When K2TiO3 is measured, the density is 3.1 g/cm³.

Researchers measured ZrSi (Pnma, B27 orthorhombic) and found that its density is 5.56 g/cm³.

Researchers measured Sn (tetragonal, 293 K) and found that its density is 7.29 g/cm³.

When Sn (white tin (β, body-centred tetragonal)) is measured, the density is 7.3 g/cm³.

When Rb2Mn(SO4)2(H2O)6 (293 K) is measured, the density is 2.459 g/cm³.

When AlN (cph, from lattice parameter) is measured, the density is 3.27 g/cm³.

Researchers measured KAlSi3O8 (orthoclase, printed as specific gravity) and found that its density is 2.57 g/cm³.

When SiO2 (melanophlogite, natural mineral) is measured, the density is 2.052 g/cm³.